Values from experiment

[lab-measured] SiO2 (amorphous, at 2325.4 nm, 293 K): refractive index = 1.4329
[lab-measured] KTaO3: refractive index = 2.216
[lab-measured] AlO(OH) (at 589 nm, boehmite, least principal value): refractive index = 1.646
[lab-measured] Ag (film, at 800 nm): refractive index = 0.09